MnAlGe (P4/nmm, tetragonal) | measured | unit cell a = 3.91 Å, c = 5.94 Å
Fe0.5Al1.5GeO5 (powder, andalusite, 298 K) | measured | unit cell a = 8.01 Å, b = 8.15 Å, c = 5.76 Å
Sr(Li0.25Nb0.75)O3 (perovskite) | measured | unit cell a = 4 Å
ScSi (CrB type) | measured | unit cell a = 4 Å, b = 9.88 Å, c = 3.66 Å